{"formula": "Cu0.893Au0.107 (composition read as wt%, 273 K)", "source": "measured", "thermal conductivity [W/(m K)]": 91}
{"formula": "Bi (mean over 0-100 C, 273 to 373 K)", "source": "measured", "thermal conductivity [W/(m K)]": 9}
{"formula": "Cd (273 K)", "source": "measured", "thermal conductivity [W/(m K)]": 98}
{"formula": "Bi2Te3", "source": "measured", "thermal conductivity [W/(m K)]": 1}